[measured] Be3Al2Si6O18 (beryl, in the basal plane): Young's modulus = 226.7 GPa
[measured] TiBe12 (I4/mmm, D2b): Young's modulus = 282 GPa
[measured] Nb2Be17 (polycrystal, 1033 K): Young's modulus = 283 GPa
[measured] SiO2 (amorphous, silica glass): Young's modulus = 72.1 GPa